Reported measurements

compound	density (experimental) [g/cm³]
SrFe(CN)5NO(H2O)4 (C2/m)	1.96
Ta (worked metal)	16.6
CaAl2SiO6 (C2/c, Ca-Tschermaks, C-centered clinopyroxene, from unit cell)	3.438
SiO2 (low tridymite (monoclinic))	2.26
Li2SiS3 (equilibrium orthorhombic, calculated from lattice parameters)	1.97
YH3 (hexagonal)	3.946
(NH3OH)2GeF6(H2O)2 (298 K)	2.229
Sm4S3(Si2O7) (calculated from the X-ray cell)	5.89